{"formula": "AgInGeSe4 (orthorhombic)", "source": "experimental", "unit cell": "b = 6.353 Å"}
{"formula": "Cs4TlSbBr12 (tetragonal, distorted K2PtCl6 type, 294 K)", "source": "experimental", "unit cell": "a = 7.683 Å, c = 10.89 Å"}
{"formula": "WC (hexagonal)", "source": "experimental", "unit cell": "c = 2.86 Å"}
{"formula": "Tl4O3 (monoclinic)", "source": "experimental", "unit cell": "b = 3.473 Å"}